Reported measurements

According to lab measurements, Au (isotropic solid, 293 K) has a Poisson's ratio of 0.42.

In the laboratory, Th (α) shows a Poisson's ratio of 0.27.

According to lab measurements, Ga2O3 (C2/m, β, Voigt average from measured single-crystal stiffnesses) has a Poisson's ratio of 0.29.

In the laboratory, Au (300 K) shows a Poisson's ratio of 0.43.

In the laboratory, V (Im-3m, bcc) shows a Poisson's ratio of 0.36.

According to lab measurements, CsBr (polycrystal, Hill average computed from single-crystal elastic constants, 300 K) has a Poisson's ratio of 0.26.

According to lab measurements, Pb (polycrystal, fcc, Voigt average from single-crystal elastic constants) has a Poisson's ratio of 0.39.

According to lab measurements, H2O (ice) has a Poisson's ratio of 0.33.

According to lab measurements, CsI (CsCl type) has a Poisson's ratio of 0.26.

According to lab measurements, Cu (cold-drawn) has a Poisson's ratio of 0.35.

According to lab measurements, Pb (from Voigt-averaged single-crystal elastic constants) has a Poisson's ratio of 0.39.

According to lab measurements, Al2O3 (ceramic, hot pressed, 99.9% dense) has a Poisson's ratio of 0.22.

According to lab measurements, Al (polycrystal, pipe material, 294 K) has a Poisson's ratio of 0.33.

In the laboratory, NaBr (Fm-3m, rock salt, Hill average of single-crystal elastic constants, 300 K) shows a Poisson's ratio of 0.25.

In the laboratory, Ni0.51Ti0.49 (polycrystal, 315 K) shows a Poisson's ratio of 0.41.

According to lab measurements, Si3N4 (ceramic, β, hot-pressed with Y2O3 additive, free-abrasive machined, from (323) reflection) has a Poisson's ratio of 0.27.

According to lab measurements, CaSO4 (anhydrite) has a Poisson's ratio of 0.26.

According to lab measurements, TiB2 (ceramic, 0.8 wt% Ni added, density 4.37 g/cm3, 3.5 um grains) has a Poisson's ratio of 0.12.

According to lab measurements, Cu (isotropic-solid value) has a Poisson's ratio of 0.32.

According to lab measurements, SiO2 (low cristobalite) has a Poisson's ratio of -0.17.

According to lab measurements, Hf (polycrystal average from elastic constants) has a Poisson's ratio of 0.28.

According to lab measurements, Zr0.83Ce0.17O2 (P42/nmc, ceramic, tetragonal) has a Poisson's ratio of 0.32.

In the laboratory, Ag shows a Poisson's ratio of 0.35.

In the laboratory, Si3N4 (ceramic, hot isostatically pressed, dense) shows a Poisson's ratio of 0.26.